Experimental results

compound, source, electron mobility [cm²/(V s)]
"Si (pure, lattice-scattering limited, approximate value, 300 K)", measured, 1500
"PbI2 (along c, drift, 298 K)", measured, 8
"GaN (film, homoepitaxial MBE layer, Ga-rich growth, 298 K)", measured, 1190
"CdTe (film, 6e+15 carriers per cm³, n-type MBE epilayer, Hall, 300 K)", measured, 225
"ZnTe (highest experimental value, Hall, 300 K)", measured, 340
HgSe (298 K), measured, 10000
"CdTe (purest material, drift, 300 K)", measured, 1050
"Bi2Te3 (3.4e+19 carriers per cm³, n-type, doped by off-stoichiometry, in the basal plane, Hall, 77 K)", measured, 2700
"SiC (6H, Hall, 300 K)", measured, 370
"CdO (film, 4.4e+20 carriers per cm³, cubic, as-grown MOCVD film on glass, n-type, 298 K)", measured, 45
"GaAs (F-43m, zincblende, highest reported, liquid-phase epitaxial material, 77 K)", measured, 244000
"GaAs (film, 9.5e+14 carriers per cm³, n-type epitaxial layer, 3 kG, carrier density at 300 K, Hall, 77 K)", measured, 60000
"InSb (F-43m, zincblende, typical moderately doped material, 300 K)", measured, 80000
"ZnO (2e+18 carriers per cm³, hexagonal, hydrothermal, n-type, in the basal plane, Hall)", measured, 74
"Ga2O3 (C2/m, 2.3e+18 carriers per cm³, β, Sn-doped, n-type, Hall)", measured, 49
"GaP (F-43m, zincblende, 77 K)", measured, 3000
"Cs2SnI6 (Fm-3m, film, K2PtCl6 type)", measured, 3
"Si (2.2e+13 carriers per cm³, n-type (111) wafer, 298 K)", measured, 1450
"Ag2S (approximate, undoped)", measured, 100
"Pb0.8Sn0.2Te (5e+16 carriers per cm³, n-type, 77 K)", measured, 22000
"ZnO (film, 1.7e+16 carriers per cm³, as-grown epitaxial MBE film on c-plane sapphire, Hall, 298 K)", measured, 26
In2O3 (amorphous), measured, 36
"Al0.77Ga0.23N (film, n-type, Si-doped, carriers low 10^18 cm-3)", measured, 80
"PbS (n-type, 300 K)", measured, 620